UO2 (uraninite, white light, natural mineral, mean value) | experimental | reflectance 16.8 %
Cu (Fm-3m, at 580 nm, native copper) | experimental | reflectance 63.9 %